Researchers measured MnAs (P63/mmc, NiAs type, for Mn) and found that its effective paramagnetic moment is 5 μB. When Gd4Bi3 (I-43d, anti-Th3P4 type, for Gd) is measured, the effective paramagnetic moment is 8.8 μB. When CeP (above 10 K, for Ce) is measured, the effective paramagnetic moment is 2.6 μB. Researchers measured DyNiGe (Pnma, TiNiSi type, for Dy) and found that its effective paramagnetic moment is 10 μB. When GdFe4As12 (Im-3, polycrystal, filled skutterudite, Curie-Weiss fit above 150 K, for Gd) is measured, the effective paramagnetic moment is 8.1 μB. When Fe2(PO4)Cl (Curie-Weiss fit, 9-78 K, for Fe) is measured, the effective paramagnetic moment is 4.8 μB. Researchers measured Pr3Ni (for Pr) and found that its effective paramagnetic moment is 3.7 μB. When MnGaF5 (β, orthorhombic, for Mn, 77 to 293 K) is measured, the effective paramagnetic moment is 5.8 μB. When CoBr2 (for Co) is measured, the effective paramagnetic moment is 5.2 μB. When Pr0.9Ir4Sb10.2Sn1.8 (Im-3, filled skutterudite, for Pr) is measured, the effective paramagnetic moment is 3.7 μB. When Lu1.65Ni21B6 (from Curie constant, with temperature-independent term subtracted, for Ni) is measured, the effective paramagnetic moment is 0.33 μB. When UPt (approximate, high-temperature linear portion, compositions near UPt, for U, 70 to 300 K) is measured, the effective paramagnetic moment is 2.7 μB.